## SiC (Si 2p1/2, carbide component, Ar-activated reoxidised surface, for Si)
Measured results
core-level binding energy: 101.6 eV

## Tc (3d3/2, for Tc)
Measured results
core-level binding energy: 257 eV

## W (4s1/2, for W)
Measured results
core-level binding energy: 592 eV

## Bi2O3 (4f7/2, for Bi)
Measured results
core-level binding energy: 159.5 eV

## Au (4f7/2, Ni Fermi edge zero, for Au)
Measured results
core-level binding energy: 83.98 eV

## Ru (Ru 3d5/2, for Ru)
Measured results
core-level binding energy: 279.9 eV

## C3N4 (powder, graphitic, 1s, tertiary N-(C)3 nitrogen, for N)
Measured results
core-level binding energy: 400.4 eV

## Sn0.95Mn0.05O2 (P42/mnm, film, rutile, 3d5/2, C 1s set to 285 eV, for Sn)
Measured results
core-level binding energy: 486.54 eV

## Al (2s, for Al)
Measured results
core-level binding energy: 118.2 eV

## Al2O3 (γ, 2p, for Al)
Measured results
core-level binding energy: 73.7 eV

## In2O3 (3d5/2, C 1s set at 284.9 eV, for In)
Measured results
core-level binding energy: 444.3 eV

## B (film, 1s, for B)
Measured results
core-level binding energy: 188.5 eV

## CuInS2 (film, 2p3/2, In-rich film, for Cu)
Measured results
core-level binding energy: 932.8 eV

## Al (Al 2p, for Al)
Measured results
core-level binding energy: 72.6 eV

## TeO2 (film, 1s, for O, 300 K)
Measured results
core-level binding energy: 530.2 eV

## K2TiF6 (2p3/2, charging-corrected, relative to vacuum, for K)
Measured results
core-level binding energy: 298.3 eV

## BaCO3 (O 1s, for O)
Measured results
core-level binding energy: 532.2 eV

## CdO (4d, relative to vacuum, charging corrected, for Cd)
Measured results
core-level binding energy: 16.8 eV

## Ag (3s, for Ag)
Measured results
core-level binding energy: 719 eV

## Mn2O3 (2p3/2, for Mn)
Measured results
core-level binding energy: 641.9 eV

## Sb (3d5/2, for Sb)
Measured results
core-level binding energy: 528.02 eV

## Ga2O3 (2s, for Ga)
Measured results
core-level binding energy: 1300 eV

## Te (4d, for Te)
Measured results
core-level binding energy: 40.5 eV

## WO3 (film, 4f5/2, W6+, approximate, for W)
Measured results
core-level binding energy: 37.2 eV

## Y2Mo3O12 (1s, lattice Mo-O-Y component, undoped, for O)
Measured results
core-level binding energy: 530.6 eV

## SiC (powder, Si 2p3/2, Si-C component, for Si)
Measured results
core-level binding energy: 100.8 eV

## Yb (4s1/2, for Yb)
Measured results
core-level binding energy: 487 eV

## Pt (film, fcc, 4f7/2, C 1s reference at 285.5 eV, for Pt)
Measured results
core-level binding energy: 71.1 eV

## V (2p3/2, for V)
Measured results
core-level binding energy: 512.2 eV

## Zr (4s, for Zr)
Measured results
core-level binding energy: 52 eV

## SiO2 (amorphous, film, 2p, as-received oxide film on Si, for Si)
Measured results
core-level binding energy: 103.9 eV

## Mn3O4 (Mn 2p3/2, for Mn)
Measured results
core-level binding energy: 642.2 eV